What is the band gap of ZnAg? It has none, as it is a metal.

Take the band gap of Ag7PbP3S12 to be 2.09 eV.

The band gap in K2Ag2GeSe4 amounts to about 2.0 eV.

AgBi2 is a metal ($E_g$ = 0 eV).